Experimental results

Q: What static permittivity has been measured for NH4HSO4 (at 50 kHz, 273 K)?
A: 165.

Task: give the experimental result for Al2O3 (R-3c, sapphire, microwave frequency, along c, 300 K).
Answer: static permittivity 12

Task: give the experimental result for Si3N4 (amorphous, film, LPCVD).
Answer: static permittivity 7.6

Task: give the experimental result for TeO2 (298 K).
Answer: static permittivity 23

Q: What static permittivity has been measured for CdS (along c)?
A: 10.

Q: What static permittivity has been measured for Ba3Zr0.0645Zn0.816Ni0.1625Ta1.957O9 (ceramic, sintered at 1510 C)?
A: 29.

Task: give the experimental result for MnTa2O6 (ceramic, at microwave frequencies).
Answer: static permittivity 20

Q: What static permittivity has been measured for SrSO4 (celestite, radio frequencies, natural mineral, along c)?
A: 8.3.

Task: give the experimental result for Al2O3 (manufacturer's data).
Answer: static permittivity 9.8

Q: What static permittivity has been measured for SiC (298 K)?
A: 9.2.

Q: What static permittivity has been measured for Al2O3 (R-3c, sapphire, 10^4 to 9x10^9 Hz, along c, 573 K)?
A: 12.

Task: give the experimental result for CaSO4(H2O)2 (gypsum).
Answer: static permittivity 7.5

Q: What static permittivity has been measured for Ta2O5 (film, e-beam evaporated, lowest annealing temperature)?
A: 17.

Q: What static permittivity has been measured for SiO2 (component 11, at 94 GHz, in the basal plane, 298 K)?
A: 4.4.

Task: give the experimental result for Na0.95Ca0.05Al1.05Si2.95O8 (albite, radio frequencies, natural mineral).
Answer: static permittivity 5.6

Task: give the experimental result for SiO2 (amorphous, fused quartz, 298 K).
Answer: static permittivity 3.9

Q: What static permittivity has been measured for KH2PO4 (tetragonal, clamped, along a)?
A: 42.

Task: give the experimental result for LiTaO3 (unclamped, low frequency, in the basal plane).
Answer: static permittivity 51

Task: give the experimental result for SrZr0.955Ti0.045O3 (ceramic, at 5 GHz, 293 K).
Answer: static permittivity 33

Q: What static permittivity has been measured for C (Fd-3m, diamond, 300 K)?
A: 5.9.

Task: give the experimental result for Pb5Ge3O11 (ceramic, sintered body).
Answer: static permittivity 38

Task: give the experimental result for CdS (surface-wave substrate).
Answer: static permittivity 9.5

Q: What static permittivity has been measured for Hg0.7Cd0.3Te?
A: 18.

Q: What static permittivity has been measured for La0.8Ti0.6Al0.4O3 (ceramic, at microwave frequency)?
A: 40.

Task: give the experimental result for LiGaO2 (along a).
Answer: static permittivity 7

Task: give the experimental result for BaNd0.8Sm1.2Ti5O14 (ceramic, at microwave frequency).
Answer: static permittivity 69

Task: give the experimental result for Li2SO4(H2O) (monoclinic, point group 2, 22 component, neither constant stress nor constant strain, along b).
Answer: static permittivity 10

Q: What static permittivity has been measured for Pb0.5Ca0.5Ni0.3333Nb0.6667O3 (ceramic, at 3.5 GHz)?
A: 73.

Q: What static permittivity has been measured for Bi4Ti2.985(Cu0.3333Ta0.6667)0.015O12 (ceramic, at 100 kHz, 298 K)?
A: 120.

Task: give the experimental result for Sr5Ta4O15 (ceramic, at microwave frequencies).
Answer: static permittivity 44

Q: What static permittivity has been measured for Al2O3 (α (sapphire), along c)?
A: 12.

Task: give the experimental result for Al2O3 (ceramic, at 1 MHz, 99.5% pure, 298 K).
Answer: static permittivity 9.7